Laboratory data

Tl (polycrystal, 500 K) | experimental | linear thermal expansion coefficient 34.7 10⁻⁶/K
SiO2 (amorphous, quartz glass, 293 K) | experimental | linear thermal expansion coefficient 0.6 10⁻⁶/K
La2Ni0.8Cu0.2O4 (ceramic, apparent average in air, oxygen-nonstoichiometric, 323 to 1273 K) | experimental | linear thermal expansion coefficient 13.9 10⁻⁶/K
ZnS | experimental | linear thermal expansion coefficient 7.8 10⁻⁶/K
Sn (along c, 273 K) | experimental | linear thermal expansion coefficient 28.4 10⁻⁶/K
MgO (periclase, 293 to 1973 K) | experimental | linear thermal expansion coefficient 15.6 10⁻⁶/K
Y5Si3 (approximate, 473 K) | experimental | linear thermal expansion coefficient 8.1 10⁻⁶/K
ZrO2 (α) | experimental | linear thermal expansion coefficient 7 10⁻⁶/K